Laboratory data

Pb4FeSb6S14 (jamesonite, specific gravity of mineral, 298 K) | experimental | density 5.63 g/cm³
BaTiSi3O9 (benitoite) | experimental | density 3.6 g/cm³
ReTe2 (Pbca, orthorhombic, calculated from lattice constants) | experimental | density 9.712 g/cm³
V2C (hcp) | experimental | density 5.665 g/cm³
S (rhombohedral) | experimental | density 2.14 g/cm³
BaTi0.96Zr0.04O3 (powder, cubic, X-ray density) | experimental | density 6.017 g/cm³
FePO4 (FePO4-II (high-pressure phase)) | experimental | density 3.84 g/cm³
NaB15 (Imma) | experimental | density 2.426 g/cm³
VOSb2O4 (Pnma, stibivanite-2O, calculated from X-ray cell) | experimental | density 5.26 g/cm³
NaClO3 (298 K) | experimental | density 2.5 g/cm³
Ca2Ni(PO4)2(H2O)2 (P-1, cassidyite) | experimental | density 3.26 g/cm³
SrTiO3 | experimental | density 5.13 g/cm³
Pt | experimental | density 21.2 g/cm³
Be2SiO4 (phenacite) | experimental | density 3 g/cm³
LaBr3 | experimental | density 5.06 g/cm³
BN (cubic, 298 K) | experimental | density 3.5 g/cm³